As measured, KNa3Al4Si4O16 (nepheline, hexagonal, Hill average from measured single-crystal stiffnesses, 298 K) is found to have a transverse speed of sound of 3.594 km/s.
As measured, C60 (3D-polymerized fullerite, superhard, quenched after synthesis at 12.5 GPa and 1000 K) is found to have a transverse speed of sound of 9.4 km/s.
As measured, B4C (ceramic, hot pressed, 97% purity, 99% dense, average of seven samples) is found to have a transverse speed of sound of 8.75 km/s.
Mg9(SiO4)4(OH)2 (clinohumite, Hill average of single-crystal elastic constants) was studied experimentally, and its transverse speed of sound equals 4.73 km/s.
Mg (along c, 293 K) was studied experimentally, and its transverse speed of sound equals 3.06 km/s.
B2O3 (amorphous, glass) was studied experimentally, and its transverse speed of sound equals 1.933 km/s.
As measured, Mg0.9Fe0.1SiO3 (bronzite) is found to have a transverse speed of sound of 4.59 km/s.
MgSiO3 (perovskite, 298 K) was studied experimentally, and its transverse speed of sound equals 6.58 km/s.
As measured, Si3N4 (P63/m, ceramic, β, textured, hot-pressed with 2.5% MgO; polarised perpendicular to pressing axis, along hot-pressing axis) is found to have a transverse speed of sound of 6.159 km/s.
As measured, SrO (Hill average of single-crystal elastic constants, 80 K) is found to have a transverse speed of sound of 3.584 km/s.
As measured, CaCO3 (298 K) is found to have a transverse speed of sound of 3.42 km/s.
As measured, SrSO4 (Pnma, celestine) is found to have a transverse speed of sound of 2.33 km/s.
As measured, KCl (isotropic average) is found to have a transverse speed of sound of 2.19 km/s.
As measured, Co2GeO4 (Fd-3m, polycrystal, spinel) is found to have a transverse speed of sound of 3.55 km/s.
As measured, InAs (F-43m, 2.4e+17 carriers per cm³, zincblende, n-type, polarised along [1-10], along [110], 77 K) is found to have a transverse speed of sound of 1.86 km/s.
La was studied experimentally, and its transverse speed of sound equals 1.51 km/s.
MnP (polarised along b, along a, 296 K) was studied experimentally, and its transverse speed of sound equals 5.02 km/s.
InSb (along [100], 298 K) was studied experimentally, and its transverse speed of sound equals 2.26 km/s.
As measured, Fe2SiO4 (Fd-3m, polycrystal, spinel) is found to have a transverse speed of sound of 4.1 km/s.
PbMoO4 (Hill average from single-crystal elastic constants, 298 K) was studied experimentally, and its transverse speed of sound equals 1.899 km/s.
As measured, SiC (ceramic, pressureless sintered Regular Hexoloy, residual porosity, density 3.152 g/cm3) is found to have a transverse speed of sound of 7.62 km/s.
Zr0.897Y0.206O2.103 (Fm-3m, fluorite, Hill average of single-crystal elastic constants, 298 K) was studied experimentally, and its transverse speed of sound equals 4.349 km/s.
KCl (Fm-3m, rock salt, Hill average from single-crystal elastic constants, 295 K) was studied experimentally, and its transverse speed of sound equals 2.187 km/s.
Zn (hcp) was studied experimentally, and its transverse speed of sound equals 2.35 km/s.
As measured, NH4Br (solid, along [111], 293 K) is found to have a transverse speed of sound of 2.08 km/s.
As measured, MgBaF4 (orthorhombic, Hill average of single-crystal constants, 293 K) is found to have a transverse speed of sound of 2.704 km/s.
Ba2NaNb5O15 (polarised along c, along b) was studied experimentally, and its transverse speed of sound equals 3.65 km/s.
MgO (Fm-3m, periclase, isotropic average from single-crystal data, 298 K) was studied experimentally, and its transverse speed of sound equals 6.041 km/s.
As measured, CaF2 (Hill average of single-crystal constants, 295.5 K) is found to have a transverse speed of sound of 3.67 km/s.
As measured, NaCl (Fm-3m, rock salt, Hill average from single-crystal constants, 300 K) is found to have a transverse speed of sound of 2.574 km/s.
Ta (293 K) was studied experimentally, and its transverse speed of sound equals 2 km/s.
As measured, GaSb (along [100], 293 K) is found to have a transverse speed of sound of 2.77 km/s.